According to lab measurements, Ge (Fd-3m, diamond, drift, 300 K) has an electron mobility of 3900 cm²/(V s).
According to lab measurements, SnO2 (film, 2.7e+18 carriers per cm³, undoped, sputtered, Hall) has an electron mobility of 3.64 cm²/(V s).
In the laboratory, GaAs (pulled, est. impurities 1e17 cm-3, 77 K) shows an electron mobility of 9000 cm²/(V s).
According to lab measurements, GaAs (F-43m, zincblende, carrier density below 1e15 cm-3, 300 K) has an electron mobility of 8000 cm²/(V s).